Laboratory data

As measured, UCo (I213, Ba UCo type) is found to have a unit cell of a = 6.36 Å.
As measured, Nd0.333(UO2)(SiO3OH)(H2O)2.5 (swamboite-(Nd)) is found to have a unit cell of a = 6.7 Å, b = 7.01 Å, c = 8.86 Å.
As measured, Cu4PbBiFeS6 (miharaite) is found to have a unit cell of c = 3.874 Å.
As measured, FePO4(H2O)2 (phosphosiderite) is found to have a unit cell of a = 5.33 Å, b = 9.809 Å, c = 8.714 Å.
Fe3O4 (Fd-3m, inverse spinel, 1273 K) was studied experimentally, and its unit cell equals a = 8.534 Å.
TbFe3H4.2 was studied experimentally, and its unit cell equals a = 5.355 Å, c = 26.71 Å.
I (orthorhombic) was studied experimentally, and its unit cell equals b = 4.786 Å, c = 9.791 Å.
As measured, Ca10Y0.333(PO4)7 (powder, whitlockite type, 298 K) is found to have a unit cell of a = 10.432 Å, c = 37.376 Å.
Na2Mn5FeAl(PO4)6 (bobfergusonite, monoclinic) was studied experimentally, and its unit cell equals a = 12.796 Å.
As measured, ZnSb2O6 (trirutile) is found to have a unit cell of a = 4.66 Å, c = 9.24 Å.
As measured, Ti5Si3 (P63/mcm, hexagonal) is found to have a unit cell of a = 7.444 Å, c = 5.143 Å.
As measured, Ti2CdC (MAX phase) is found to have a unit cell of a = 3.1 Å, c = 14.41 Å.
As measured, FeS2 (pyrite) is found to have a unit cell of a = 5.418 Å.
Sr4Ru3O10 (Ruddlesden-Popper type) was studied experimentally, and its unit cell equals a = 5.528 Å, b = 5.526 Å, c = 28.651 Å.
As measured, Tm2Ni2Al (Mo2NiB2 type) is found to have a unit cell of a = 5.327 Å, b = 8.308 Å, c = 4.167 Å.
As measured, Cu2ZnGeTe4 (reported as stannite, Cu/Zn disorder likely) is found to have a unit cell of c = 11.848 Å.
As measured, Sr10(AsO4)6Cl2 (P63/m, apatite) is found to have a unit cell of a = 10.12 Å.
I was studied experimentally, and its unit cell equals a = 7.265 Å, c = 9.791 Å.
Ba3MgTa2O9 (Pm-3m, disordered cubic perovskite, 298 K) was studied experimentally, and its unit cell equals a = 4.088 Å.
As measured, ZrCd3 (CuAu type (L1_0)) is found to have a unit cell of a = 4.42 Å.
As measured, SrFe12O19 (M-ferrite, 298 K) is found to have a unit cell of a = 5.89 Å, c = 23.04 Å.
As measured, TiO2 (columbite TiO2-II) is found to have a unit cell of a = 4.532 Å, b = 5.502 Å, c = 4.906 Å.
Co1.7Ge (P63/mmc, NiAs type) was studied experimentally, and its unit cell equals a = 3.917 Å, c = 4.979 Å.
As measured, Al2FeTi (Fm-3m, Th6Mn23 type) is found to have a unit cell of a = 12.038 Å.
As measured, S (S11 (cycloundecasulphur), 163 K) is found to have a unit cell of a = 14.933 Å, b = 8.321 Å, c = 18.086 Å.
TlSeVO5 was studied experimentally, and its unit cell equals a = 7.164 Å, b = 8.663 Å, c = 7.895 Å.
Ho4NiB14 (P4/mnc, 298 K) was studied experimentally, and its unit cell equals a = 7.21 Å, c = 7.459 Å.
As measured, V5Al8 (I-43m, γ-brass type) is found to have a unit cell of a = 9.207 Å.
Gd1.14Fe4B4 (full superstructure period, 298 K) was studied experimentally, and its unit cell equals c = 113.68 Å.
As measured, Np (γ, bcc A2 (uncertain), phase stable above 540 C) is found to have a unit cell of a = 3.53 Å.
LiK2AlP2 (orthorhombic) was studied experimentally, and its unit cell equals a = 6.153 Å, b = 14.656 Å, c = 6.101 Å.
As measured, ZrO2 (monoclinic (baddeleyite), 298 K) is found to have a unit cell of c = 5.341 Å.